{"formula": "PbCO3 (cerussite)", "source": "experimental", "heat capacity [J/(mol K)]": 90.5}
{"formula": "Tm2O3", "source": "experimental", "heat capacity [J/(mol K)]": 116.73}
{"formula": "Ta2AlC (ceramic, 298 K)", "source": "experimental", "heat capacity [J/(mol K)]": 94}
{"formula": "Pb (near room temperature)", "source": "experimental", "heat capacity [J/(mol K)]": 26.7}
{"formula": "MgCl2(H2O)2 (298 K)", "source": "experimental", "heat capacity [J/(mol K)]": 159.1}
{"formula": "KCl (296 K)", "source": "experimental", "heat capacity [J/(mol K)]": 51.82}
{"formula": "NaCl (cubic)", "source": "experimental", "heat capacity [J/(mol K)]": 49.8}
{"formula": "CaO (pressed material)", "source": "experimental", "heat capacity [J/(mol K)]": 42.2}
{"formula": "Al2Si2O7(H2O)2 (halloysite, 298 K)", "source": "experimental", "heat capacity [J/(mol K)]": 246.27}
{"formula": "In", "source": "experimental", "heat capacity [J/(mol K)]": 27.28}
{"formula": "Bi (mean over range, 273 to 373 K)", "source": "experimental", "heat capacity [J/(mol K)]": 26.9}
{"formula": "Ag (293 K)", "source": "experimental", "heat capacity [J/(mol K)]": 25.46}